Laboratory data

By experiment, one obtains for Ca3Sb2 a formation enthalpy of -160 kcal/mol.